| composition | unit cell, experimental |
|---|---|
| KFe3(AlSi3O10)(OH)2 (annite, 1M mica) | b = 9.33 Å |
| KNbO3 (perovskite, cubic or pseudocubic cell, 773 K) | a = 4.007 Å |
| LiZnNbO4 (tetragonal spinel) | a = 8.6 Å, c = 8.4 Å |
| NaCrSe2 (rhombohedral) | a = 3.729 Å, c = 20.48 Å |
| B12C2Si (rhombohedral, hexagonal axes) | a = 5.65 Å, c = 12.35 Å |
| Ca2Si (orthorhombic, 300 K) | a = 7.691 Å, b = 4.816 Å, c = 9.035 Å |
| Cr2O3 (R-3c, corundum, 1743 K) | a = 5.019 Å, c = 13.731 Å |
| LaNi5 (powder, minority phase in La-Mg-Ni alloy) | c = 3.991 Å |